Ni (mean, up to 420 C) by measurement -> linear thermal expansion coefficient 13.2 10⁻⁶/K
BeO (298 to 1073 K) by measurement -> linear thermal expansion coefficient 9.2 10⁻⁶/K
Cr (film, electrodeposited from chromic acid, 293 to 473 K) by measurement -> linear thermal expansion coefficient 7.4 10⁻⁶/K
VN (Fm-3m, B1) by measurement -> linear thermal expansion coefficient 9.2 10⁻⁶/K